TaN (300 to 973 K) | measured | linear thermal expansion coefficient 3.6 10⁻⁶/K
CdS (300 K) | measured | linear thermal expansion coefficient 3.6 10⁻⁶/K
Th (300 K) | measured | linear thermal expansion coefficient 11.4 10⁻⁶/K
Ge (polycrystal, 503 to 723 K) | measured | linear thermal expansion coefficient 7.3 10⁻⁶/K
Mg (along c, 288 to 308 K) | measured | linear thermal expansion coefficient 24.3 10⁻⁶/K
Ti2AlN (average over a and c axes) | measured | linear thermal expansion coefficient 10.3 10⁻⁶/K
Mg (hexagonal, in the basal plane, 298 K) | measured | linear thermal expansion coefficient 27 10⁻⁶/K
InP (F-43m, zincblende) | measured | linear thermal expansion coefficient 4.5 10⁻⁶/K
C (polycrystal, diamond, CVD diamond, approximate) | measured | linear thermal expansion coefficient 1.5 10⁻⁶/K
Fe3O4 (magnetite, 673 K) | measured | linear thermal expansion coefficient 16 10⁻⁶/K
Al (573 K) | measured | linear thermal expansion coefficient 28.4 10⁻⁶/K
Fe (α (bcc), 293 K) | measured | linear thermal expansion coefficient 11.8 10⁻⁶/K
NbC0.99 (cubic, 298 to 1273 K) | measured | linear thermal expansion coefficient 7.21 10⁻⁶/K
Ba5Zr16P22Si2O96 (NZP type, along c, 298 to 1173 K) | measured | linear thermal expansion coefficient 1.28 10⁻⁶/K
MgF2 (along c) | measured | linear thermal expansion coefficient 13.6 10⁻⁶/K
Hg (solid, in the basal plane, 133 K) | measured | linear thermal expansion coefficient 36 10⁻⁶/K
SiO2 (tridymite, approximate, includes low-temperature phase transitions, 273 to 473 K) | measured | linear thermal expansion coefficient 40 10⁻⁶/K
LiAlSiO4 (ceramic, eucryptite, fired body of eucryptite composition from Li2CO3, clay and quartz, 293 to 973 K) | measured | linear thermal expansion coefficient -5.5 10⁻⁶/K
AlPO4 (powder, low-cristobalite, along b) | measured | linear thermal expansion coefficient 27.2 10⁻⁶/K
Co (573 to 673 K) | measured | linear thermal expansion coefficient 15.11 10⁻⁶/K
BaB2O4 (β, at 273 or 293 K, in the basal plane) | measured | linear thermal expansion coefficient 4 10⁻⁶/K
Nd2O3 (hexagonal, 1323 to 1593 K) | measured | linear thermal expansion coefficient 17.1 10⁻⁶/K
InP (298 K) | measured | linear thermal expansion coefficient 4.4 10⁻⁶/K
AlN (ceramic, purity > 97%) | measured | linear thermal expansion coefficient 5.1 10⁻⁶/K
ZrO2 (monoclinic, along b, 777 K) | measured | linear thermal expansion coefficient 2 10⁻⁶/K
Ti3SiC2 (polycrystal, 312 MAX phase) | measured | linear thermal expansion coefficient 9.1 10⁻⁶/K
Al2O3 (R-3c, corundum, along a) | measured | linear thermal expansion coefficient 4.5 10⁻⁶/K
Al2O3 | measured | linear thermal expansion coefficient 6.2 10⁻⁶/K
InSb (F-43m, sphalerite, 298 K) | measured | linear thermal expansion coefficient 4.67 10⁻⁶/K
Co (293 to 373 K) | measured | linear thermal expansion coefficient 12.55 10⁻⁶/K
Cu (polycrystal, electrodeposited, pyrophosphate bath, 293 to 673 K) | measured | linear thermal expansion coefficient 17.5 10⁻⁶/K
Lu2O3 (Ia-3, C-type rare earth, approximate common value for several sesquioxides, 298 to 933 K) | measured | linear thermal expansion coefficient 8.1 10⁻⁶/K